Experimental results

[experimental] Ag3SNO3 (P213, cubic): unit cell = a = 7.929 Å
[experimental] CoSb (hexagonal): unit cell = a = 3.91 Å
[experimental] ZrBr4 (cubic): unit cell = a = 10.95 Å
[experimental] SiB6: unit cell = a = 14.397 Å, b = 18.318 Å, c = 9.911 Å
[experimental] La2(SO4)3(H2O)9 (P63/m): unit cell = c = 8.076 Å
[experimental] CoLi(PO3)3: unit cell = a = 8.624 Å, b = 8.349 Å, c = 8.541 Å
[experimental] ZnMnFe3(OH)2(PO4)3(H2O)9 (schoonerite): unit cell = a = 11.119 Å, b = 25.546 Å, c = 6.437 Å
[experimental] HoBO3 (P63/mmc, hexagonal): unit cell = a = 3.784 Å, c = 8.836 Å
[experimental] (NH4)3ZrF7 (powder, cubic): unit cell = a = 9.365 Å
[experimental] La2Ni7 (P63/mmc, Ce2Ni7 type): unit cell = a = 5.059 Å, c = 24.68 Å
[experimental] BaBiO3 (pseudocubic perovskite subcell): unit cell = a = 4.34 Å, c = 4.32 Å
[experimental] KAlSi3O8 (intermediate microcline, natural, Al/Si order index 61%): unit cell = a = 8.578 Å, b = 12.96 Å, c = 7.211 Å